CuGa3Se5 is a semiconductor with a bandgap of approximately 1.82 eV.

The bandgap in zirconium diselenide amounts to around 1.2 eV.